Values from experiment

composition	transverse speed of sound (measured) [km/s]
K (along [100], 190 K)	1.7
Ta2O5 (film, textured sputtered film)	2.6
NaCl (Fm-3m, rock salt, Hill average from single-crystal constants, 300 K)	2.612
Cu (rolled)	2.3
ZnS (sphalerite, isotropic polycrystal average)	2.81
Cu (commercially pure)	2.337
Mg2SiO4 (forsterite, displacement along [100], along [011])	5.016
Cr	4.32
TeO2 (paratellurite, polarised along [001], along [100], 293 K)	2.1
Fe2O3 (hematite, mean value for mineral)	4.32
Fe0.704Cr0.202Ni0.094 (fcc, slower shear mode, (C11-C12)/2, along [110])	2.052
Mo (cubic, 0 K)	3.569
SiO2 (α-quartz, adiabatic, Hill average from single-crystal elastic constants, 293 K)	4.085
MgO (Fm-3m, rock salt, Hill average from single-crystal constants, 298 K)	6.051
YAlO3 (polycrystal, perovskite structure)	4.57
Sr(NO3)2 (cubic, along [111], 298 K)	2.12
Mg2SiO4 (Pnma, polycrystal, α (olivine), 298 K)	5.01
Mg3Al2Si3O12 (pyrope, zero-pressure intercept of fit, preliminary, 298 K)	5.06
MgAl2O4 (Fd-3m, spinel, polarized along [1-10], along [110])	4.23
Ca3Al2(SiO4)3 (Ia-3d, grossular garnet, isotropic average from elastic moduli, 1000 K)	5.259
Mg0.8Fe0.2SiO3 (bronzite, displacement along [010], along [100])	4.812
MgF2 (P42/mnm, polycrystal, rutile)	4.14
HgTe (along [111], 290 K)	1.26
CaMgSi2O6 (C2/c, diopside)	4.39